composition	refractive index (measured)
MgO (at 589 nm)	1.7
BaBr2 (at 589 nm, orthorhombic)	1.8
PbSO4 (at 589 nm, least principal value)	1.9
UO2(NO3)2(H2O)6 (at 589 nm, least principal value)	1.5
TaSi2 (P6222, at 590.4 nm, C40, along c)	3.2
Na6(AlO2)6(SiO2)30(H2O)24 (at 589 nm, clinoptilolite, middle principal value)	1.5
AlSb (at 1500 nm, 300 K)	3.4
RbCl (at 589 nm, cubic)	1.5
Se (amorphous, film, at 240 nm)	1.9
Na2Mg(SO4)2(H2O)5 (P21/c, at 589 nm, konyaite, least principal value)	1.5
K3Cu3FeO2(SO4)4 (at 589 nm, middle principal value)	1.6
LiNbO3 (R3c, at 633 nm, near-stoichiometric composition, along c)	2.2
LiNbO3 (at 4000 nm, grown from stoichiometric melt, Li/Nb about 1.0, along c, 293 K)	2.1
Ti (at 450 nm, probably evaporated film)	2
LiF (visible)	1.4
Co(ClO3)2(H2O)6 (at 589 nm, cubic)	1.6